Laboratory data

NiCr0.1Fe1.9O4 (ceramic, nanocrystalline) by measurement -> Curie temperature 789 K
BaZn2Fe12Al4O27 (ceramic, W-type hexagonal ferrite) by measurement -> Curie temperature 533 K
MnFeP0.5As0.4Si0.1 (P-62m, polycrystal, Fe2P type, on warming, 0.01 T, first-order transition) by measurement -> Curie temperature 302 K
SmMn6Ge6 by measurement -> Curie temperature 441 K
Dy6Mn23 by measurement -> Curie temperature 443 K
NpC0.95 (antiferromagnetic between 190 K and 317 K) by measurement -> Curie temperature 190 K
CoCr2O4 (Fd-3m, normal spinel) by measurement -> Curie temperature 97 K
Co2VGa (approximate) by measurement -> Curie temperature 350 K
Fe1.86Mn1.14Si by measurement -> Curie temperature 183 K
Gd5Ge2Si1.54Sn0.46 by measurement -> Curie temperature 218.4 K
La0.83Sr0.17MnO3 (approximate, from magnetization at 4000 Oe) by measurement -> Curie temperature 275 K
Eu0.8Sr0.2S0.5Se0.5 by measurement -> Curie temperature 5.4 K
La0.95Ag0.05MnO3 by measurement -> Curie temperature 200 K
Sr2FeMoO6 (double perovskite, ferrimagnetic, approximate) by measurement -> Curie temperature 415 K
Dy(BrO3)3(H2O)9 by measurement -> Curie temperature 0.17 K
UAlIr (P-62m, Fe2P type (C22)) by measurement -> Curie temperature 64 K
La0.67Ca0.33MnO3 (film, thick film on LaAlO3, sintered 1400 C in oxygen, 1 T field) by measurement -> Curie temperature 264 K
FePt (bulk) by measurement -> Curie temperature 750 K
Pr0.5Sr0.5MnO3 (perovskite, ferromagnetic metal to paramagnetic insulator; antiferromagnetic at lower temperature) by measurement -> Curie temperature 270 K
Mn4N0.8 by measurement -> Curie temperature 778 K
PrB4 by measurement -> Curie temperature 23 K
Fe70Cr10B20 (amorphous) by measurement -> Curie temperature 365 K
Pd0.976Mn0.024 by measurement -> Curie temperature 7.35 K
Li0.5CuFe4.5O8 (slowly cooled) by measurement -> Curie temperature 818 K
Cr0.95V0.05O2 by measurement -> Curie temperature 381.5 K
EuO (fcc) by measurement -> Curie temperature 69.3 K
NdCo7.2Mn4.8 (I4/mmm, ThMn12 type) by measurement -> Curie temperature 128 K
Co72.5Si16.5B11 (amorphous, melt-spun ribbon, nominal composition) by measurement -> Curie temperature 482.6 K
BaFe12O19 (P63/mmc, M-type hexaferrite, bulk, flux grown) by measurement -> Curie temperature 724 K
ZnSiAs2 (I-42d, chalcopyrite, doped with 1 wt% Mn, magnetically inhomogeneous, in 50 kOe) by measurement -> Curie temperature 325 K
La0.64Ca0.36MnO3 (approximate value) by measurement -> Curie temperature 250 K
Eu3Fe5O12 (Ia-3d, garnet) by measurement -> Curie temperature 566 K